Reported measurements

## NaCl
Experimental results
heat of fusion: 6.7 kcal/mol

## HCl (solid)
Experimental results
heat of fusion: 0.475 kcal/mol

## BaCl2 (beta)
Experimental results
heat of fusion: 4.13 kcal/mol

## H2S (triple point)
Experimental results
heat of fusion: 0.568 kcal/mol

## Ni3Sn2
Experimental results
heat of fusion: 27.6 kcal/mol

## La
Experimental results
heat of fusion: 1.48 kcal/mol

## Sr
Experimental results
heat of fusion: 1.96 kcal/mol

## H4P2O7 (at 61 C)
Experimental results
heat of fusion: 2.2 kcal/mol